Values from experiment

formula & method & formation enthalpy [kJ/mol] \\
\hline
SnTe (cubic, 298 K) & experiment & -61 \\
TiO2 (298 K) & experiment & -960 \\
AgBr (Fm-3m, rock-salt, 298 K) & experiment & -101 \\
AgCl (298 K) & experiment & -127 \\